Measured properties

Task: give the experimental result for InSb (at 207 nm, 300 K).
Answer: refractive index 1.23